Measured properties

- YCo5 (approximate): density (experimental) 7.69 g/cm³
- Pr (α, hexagonal, 293 K): density (experimental) 6.77 g/cm³
- Rb3Al3Ge7Se20 (monoclinic, from X-ray cell): density (experimental) 4.111 g/cm³
- Tb2S3 (cubic): density (experimental) 6.34 g/cm³